Reported measurements

formula	resistivity (lab-measured) [μΩ cm]
Mo (polycrystal, industrial purity, 298 K)	5.7
Mg (bulk value from film thickness dependence, 293 K)	4.39
Gd (at standard temperature, along c)	122
ThC2 (α)	30
Cd (hexagonal, in the basal plane, 273 K)	6.26
Sb (273 K)	39.1
K (273 K)	7
Fe (973 K)	85.5
Ga (solid at melting point, approximate, along b, 303 K)	8
Fe80B20 (amorphous)	145
W0.75Re0.25 (25 wt% Re, 293 K)	27.9
Li (Im-3m, bcc, electrical conductivity, 300 K)	9.35